{"formula": "Rh2FeSn", "source": "lab-measured", "magnetic order": "ferromagnetic"}
{"formula": "Pb3Fe2WO9 (perovskite, partially ordered B cations)", "source": "lab-measured", "magnetic order": "antiferromagnetic"}
{"formula": "KRbAgF4 (layered perovskite)", "source": "lab-measured", "magnetic order": "ferromagnetic"}
{"formula": "Co0.75Fe0.25S2", "source": "lab-measured", "magnetic order": "ferromagnetic"}